Experimental results

Researchers measured Ca2GeO4 (γ (olivine type), approximate, along c, 298 to 773 K) and found that its linear thermal expansion coefficient is 19 10⁻⁶/K.

When Mg2Si2O6 (clinoenstatite, mean from room temperature, along b) is measured, the linear thermal expansion coefficient is 13.4 10⁻⁶/K.

Researchers measured NbC0.99 (Fm-3m, B1, 298 K) and found that its linear thermal expansion coefficient is 6.6 10⁻⁶/K.

When Pt (273 to 1273 K) is measured, the linear thermal expansion coefficient is 10.19 10⁻⁶/K.

Researchers measured Pb (polycrystal, cast, on heating, 293 to 473 K) and found that its linear thermal expansion coefficient is 30 10⁻⁶/K.

Researchers measured Be13Zr (1000 K) and found that its linear thermal expansion coefficient is 19 10⁻⁶/K.

When BN (ceramic, hexagonal, hot-pressed, 300 to 1275 K) is measured, the linear thermal expansion coefficient is 7.5 10⁻⁶/K.

When YAlO3 (orthorhombic, along principal axis 2) is measured, the linear thermal expansion coefficient is 4.3 10⁻⁶/K.